Values from experiment

Researchers measured Ti (293 K) and found that its density is 4.53 g/cm³.

Researchers measured Cu0.58Ni0.42 and found that its density is 8.9 g/cm³.

When SnTe is measured, the density is 6.478 g/cm³.

When Zn (commercial purity, from specific gravity) is measured, the density is 7.14 g/cm³.

When Fe(UO2)2(AsO4)2(H2O)8 (meta-kahlerite, measured specific gravity) is measured, the density is 3.77 g/cm³.

When SiO2 (α-quartz (high-temperature form)) is measured, the density is 2.52 g/cm³.

When Ba3Al2N4 (orthorhombic, calculated from lattice parameters) is measured, the density is 5.457 g/cm³.

When P2O5 (tetragonal, approximate) is measured, the density is 2.89 g/cm³.

When LiIO3 is measured, the density is 4.49 g/cm³.

When Ni (Fm-3m, fcc, synthetic) is measured, the density is 8.9 g/cm³.

Researchers measured Yb (298 K) and found that its density is 7.03 g/cm³.

Researchers measured Se (amorphous, approximate) and found that its density is 4.3 g/cm³.